As measured, Fe (Fm-3m, polycrystal, γ, for Co, 1409 to 1633 K) is found to have an activation energy of diffusion of 301.9 kJ/mol.
As measured, Cd (for Cd, in the basal plane) is found to have an activation energy of diffusion of 82.5 kJ/mol.
Fe (dilute, below 1800 K, for N) was studied experimentally, and its activation energy of diffusion equals 76 kJ/mol.
SiO2 (β-quartz, wet conditions, oxygen transported as water, for O) was studied experimentally, and its activation energy of diffusion equals 129 kJ/mol.
As measured, Mg2SiO4 (olivine, Co-Mg interdiffusion, extrapolated to pure Mg2SiO4, in air, for Co, along c, 1573 to 1673 K) is found to have an activation energy of diffusion of 526 kJ/mol.
Co (polycrystal, ferromagnetic region, for Ni, 1045 to 1321 K) was studied experimentally, and its activation energy of diffusion equals 269.2 kJ/mol.
As measured, Cu (for Cu) is found to have an activation energy of diffusion of 197.1 kJ/mol.
As measured, Pr (polycrystal, α, for Ag, 886 to 1040 K) is found to have an activation energy of diffusion of 106.3 kJ/mol.
In0.12Pb0.88 (polycrystal, for Ag, 403 to 523 K) was studied experimentally, and its activation energy of diffusion equals 52.4 kJ/mol.
Fe (Im-3m, α, for Fe) was studied experimentally, and its activation energy of diffusion equals 285 kJ/mol.
As measured, Sn (for Hg, in the basal plane) is found to have an activation energy of diffusion of 112 kJ/mol.
Cu2O (for Cu, 1073 to 1323 K) was studied experimentally, and its activation energy of diffusion equals 151.1 kJ/mol.